Values from experiment

| formula | defect level below the conduction band [meV], measured |
|---|---|
| CuInS2 (donor, for In interstitial) | 72 |
| GaN (shallow donor, N site, approximate, for O) | 30 |